Experimental results

composition, source, elastic constant C12 [GPa]
"GaSb (F-43m, zincblende, 298 K)", experimental, 40.26
"MgSiO3 (enstatite, orthorhombic pyroxene, 298 K)", experimental, 72
CsI (298 K), experimental, 6.61
"Cu (Fm-3m, fcc, adiabatic, 298 K)", experimental, 121.8
"Mn3Al2Si3O12 (Ia-3d, spessartite, garnet, 95 mol% spessartite, 298 K)", experimental, 113.5
Li2GeO3 (293 K), experimental, 36
"Fe (Im-3m, bcc)", experimental, 146.5
"Y3Al5O12 (Ia-3d, 300 K)", experimental, 111
W (bcc), experimental, 205
"Fe3O4 (Fd-3m, magnetite, spinel, 298 K)", experimental, 108
"Fe (Im-3m, bcc, 298 K)", experimental, 146
W, experimental, 207
"InAs (F-43m, zincblende, n-type, at 15 MHz, 298 K)", experimental, 45.26
SiO2 (quartz), experimental, 6.86
Ni (fcc), experimental, 154.4
"Ni (cubic, 298 K)", experimental, 154.9